Q: What electron mass has been measured for InSb (band edge, 4 K)?
A: 0.0145 m_e.

Task: give the experimental result for HgTe (F-43m, zincblende).
Answer: electron mass 0.027 m_e